In the laboratory, CaNa(PO3)3 shows a melting point of 749 °C.